Reported measurements

compound	bulk modulus (measured) [GPa]
Al (298 K)	75.9
BaFe1.85Cr0.15As2 (collapsed tetragonal, high-pressure phase, extrapolated to zero pressure, 298 K)	178.6
CdAl2S4 (I-4, defect chalcopyrite, second-order Birch-Murnaghan fit)	44.6
Re (polycrystal, 298 K)	334